Reported measurements

S (298 K) | measured | band gap 2.6 eV
Al0.2Ga0.8Sb (cast ingot, p-type 8.6e17 to 2.8e18 cm-3, optical, 300 K) | measured | band gap 0.9 eV